Laboratory data

When U3O8 (orthorhombic, X-ray density) is measured, the density is 8.39 g/cm³. When BeO (bromellite) is measured, the density is 3.017 g/cm³. When Pt0.848Ir0.152 (composition converted from weight percent) is measured, the density is 21.57 g/cm³. Researchers measured Mn (bcc) and found that its density is 7.4 g/cm³. Researchers measured Pu (δ′, body-centred tetragonal, 723 K) and found that its density is 16.01 g/cm³. When W5Si3 (I4/mcm, tetragonal) is measured, the density is 14.5 g/cm³. Researchers measured Ge5As2Te8 (trigonal) and found that its density is 6.31 g/cm³. When K2HgSnSe4 (tetragonal, calculated from X-ray cell) is measured, the density is 5.256 g/cm³. When Ni (99.98% pure, 293 K) is measured, the density is 8.88 g/cm³. When Al (hammered) is measured, the density is 2.67 g/cm³. Researchers measured MgAl2O4 (298 K) and found that its density is 3.62 g/cm³. Researchers measured Bi0.92Pb0.04Ag0.02Se0.86S0.14 (nevskite, calculated from cell) and found that its density is 7.85 g/cm³. When PbWO4 (P21/c, raspite, X-ray density) is measured, the density is 8.45 g/cm³. When MgH(PO4)(H2O)7 (phosphorroesslerite) is measured, the density is 1.72 g/cm³. Researchers measured Na2SO3 (P-3) and found that its density is 2.633 g/cm³. Researchers measured BaAg2Sn2 (I4/mmm, ThCr2Si2 type, X-ray density) and found that its density is 7.47 g/cm³. When SrB6O10(H2O)4 (P21/c, tunellite, calculated from X-ray cell) is measured, the density is 2.381 g/cm³. Researchers measured Y2C3 (I-43d, Pu2C3 type, X-ray density; prepared at 70 kbar, 1300 C) and found that its density is 5.09 g/cm³. Researchers measured NaF (80 K) and found that its density is 2.847 g/cm³. Researchers measured Ca2P2O7(H2O)5 (monoclinic, 298 K) and found that its density is 2.25 g/cm³. Researchers measured Mn3(PO4)(BO3)(H2O)3 (Pnma, seamanite, calculated from measured cell) and found that its density is 3.09 g/cm³. When CoCl2 (R32) is measured, the density is 3.367 g/cm³. Researchers measured Ni5P2 and found that its density is 7.28 g/cm³. When ThOS (P4/nmm, PbFCl type, X-ray density) is measured, the density is 8.78 g/cm³.